formula, source, transition pressure [GPa]
"Si (to Si-II, 300 K)", measured, 12
"Ge (oI4, to hP1 (BiIn type), 298 K)", measured, 85
"Na (Fm-3m, fcc, to cI16, 298 K)", measured, 105
"KNO3 (between modifications II and IV, 273 K)", measured, 0.2613
"HgS (F-43m, zincblende, to cinnabar, approximate value)", measured, 5
PbSe (to metallic state), measured, 16
"ZnAl2Se4 (I-4, defect chalcopyrite, to disordered NaCl type, on compression)", measured, 10.6
"La2O3 (P-3m1, A-type hexagonal, to hexagonal superlattice structure, approximate)", measured, 18
"Ti (polycrystal, α, to omega phase; nano-grained (~100 nm), no pressure medium, 298 K)", measured, 10
"TlNO3 (between phases II and III, 398.5 K)", measured, 0.7845
"C (graphite, to diamond, shock compression of highly oriented pyrolytic graphite)", measured, 27
ZnTe (first of two transitions), measured, 9.5
"Cs (II, to Cs III, increasing pressure, 298 K)", measured, 4.25
"Sb2O3 (Pccn, β, second-order transition, Ne medium)", measured, 7
"Ba8Si46 (Pm-3n, type I clathrate, to isostructural volume-collapsed phase)", measured, 13
"YbS (Fm-3m, NaCl type, isostructural transition with valence change II to III)", measured, 10
"ZnTe (F-43m, zincblende, to high-pressure phase II, 298 K)", measured, 9.3
"GaSb (F-43m, zincblende, to white tin structure, 298 K)", measured, 7.65
"Sc (to Sc-III, 300 K)", measured, 104